Researchers measured GaP (zincblende, for Ga-P, 298 K) and found that its bond length is 2.36 Å. When PbO2 (Pbcn, α, shortest two of six Pb-O distances, for Pb-O) is measured, the bond length is 2.16 Å. When ZnSb (orthorhombic, for Sb-Sb) is measured, the bond length is 2.81 Å. When KPO2F2 (Pnma, BaSO4 type, F(2) site, for P-F) is measured, the bond length is 1.551 Å. Researchers measured UGa (Cmcm, orthorhombic, for Ga-Ga) and found that its bond length is 2.48 Å. When VS4 (short distance within V-V pairs, for V-V, along c) is measured, the bond length is 2.83 Å. Researchers measured CaWO4 (I41/a, scheelite, for W-O) and found that its bond length is 1.78 Å. Researchers measured Bi2Te2Se (for Bi-Se) and found that its bond length is 3.09 Å. When PbTh(PO4)2 (brabantite, mean first-shell Th-O distance, for Th-O) is measured, the bond length is 2.49 Å. When FeS (distorted NiAs, mean octahedral M-X distance, for Fe-S, 293 K) is measured, the bond length is 2.505 Å. Researchers measured Ni81B19 (amorphous, mean first-neighbour distance, for Ni-Ni) and found that its bond length is 2.52 Å. Researchers measured K (for K-K) and found that its bond length is 4.5 Å. Researchers measured FeCO3 (R-3c, calcite type, for C-O) and found that its bond length is 1.287 Å. Researchers measured BN (F-43m, cubic (sphalerite), for B-N) and found that its bond length is 1.56 Å. Researchers measured NpSe (Fm-3m, NaCl type (B1), for Np-Se) and found that its bond length is 2.903 Å. Researchers measured RuP2 (Pnnm, powder, marcasite, two of the six bonds, for Ru-P) and found that its bond length is 2.347 Å. Researchers measured SnF4 (ZrCl4 type, shortest of the inequivalent bonds, for Sn-F) and found that its bond length is 1.874 Å. When Y1.12Bi1.88Fe5O12 (Ia-3d, garnet, tetrahedral Fe site, for Fe-O) is measured, the bond length is 1.863 Å. When YFe2 (Fd-3m, C15 Laves, for Fe-Y) is measured, the bond length is 3.04 Å. Researchers measured WO2 (P42/mnm, rutile, for W-O) and found that its bond length is 2 Å. When Co (Fm-3m, fcc, foil, fitted with fcc structure, for Co-Co) is measured, the bond length is 2.501 Å. When CrO2 (P42/mnm, rutile, two of the six Cr-O bonds, for Cr-O) is measured, the bond length is 1.882 Å. Researchers measured GeI2 (for Ge-I) and found that its bond length is 2.99 Å. Researchers measured Au (for Au-Au) and found that its bond length is 2.88 Å. When Bi2O3 (α (bismite), shortest of several Bi-O distances, for Bi-O) is measured, the bond length is 2.08 Å. When Be3Al2Si6O18 (P6/mcc, beryl, for Al-O) is measured, the bond length is 1.904 Å. When Sn (white tin, for Sn-Sn) is measured, the bond length is 3.02 Å. Researchers measured PdPS (Pbcn, PdPS type, shorter of two Pd-S bonds, for Pd-S) and found that its bond length is 2.356 Å. Researchers measured (NH4)2V(SO4)2(H2O)6 (Tutton salt, for V-O) and found that its bond length is 2.15 Å. Researchers measured Ba3NiO4 (for Ba-O) and found that its bond length is 2.82 Å. When TlBr (Pm-3m, CsCl type, for Tl-Br) is measured, the bond length is 3.45 Å. When La2O3 (hexagonal, for La-O) is measured, the bond length is 2.43 Å.